Xe (solid, zero field, near triple point) | experimental | electron mobility 4000 cm²/(V s)
SiC | experimental | electron mobility 400 cm²/(V s)
Bi2Se3 (R-3m, tetradymite type, maximum reported value) | experimental | electron mobility 600 cm²/(V s)
Bi12SiO20 (intrinsic band mobility, 300 K) | experimental | electron mobility 3.4 cm²/(V s)
Ga2Te3 (F-43m, α, cubic) | experimental | electron mobility 340 cm²/(V s)
In0.53Ga0.47As (lattice-matched to InP, 300 K) | experimental | electron mobility 13800 cm²/(V s)
InSb (bulk, 300 K) | experimental | electron mobility 78000 cm²/(V s)
Si (low-field, approximate, 298 K) | experimental | electron mobility 1400 cm²/(V s)
CdTe (film, 6e+15 carriers per cm³, In-doped, photoassisted MBE epilayer, Hall, 300 K) | experimental | electron mobility 225 cm²/(V s)
Si (film, polycrystalline film, n-type, heavily arsenic-doped, approximate) | experimental | electron mobility 20 cm²/(V s)
SiC (alpha, high purity, 300 K) | experimental | electron mobility 500 cm²/(V s)
InP (F-43m, zincblende, donor density about 1e15 cm-3, 300 K) | experimental | electron mobility 5000 cm²/(V s)
ZnO (film, 6e+20 carriers per cm³, In-doped, spatial ALD film grown at 200 C) | experimental | electron mobility 3 cm²/(V s)
AlP (maximum (intrinsic or purest) value, 300 K) | experimental | electron mobility 80 cm²/(V s)
InSb (8e+16 carriers per cm³, 400 K) | experimental | electron mobility 44000 cm²/(V s)
GaAs (2.3e+17 carriers per cm³, n-type, neutron transmutation doped, compensated, annealed 830 C, Hall, 298 K) | experimental | electron mobility 3630 cm²/(V s)